Laboratory data

By experiment, one obtains for Nb0.5U0.5 (polycrystal, for Nb, 1473 to 1723 K) a diffusion prefactor D0 of 0.031 cm²/s. By experiment, one obtains for Si (neutral-defect contribution to intrinsic diffusivity, for Al) a diffusion prefactor D0 of 1.385 cm²/s.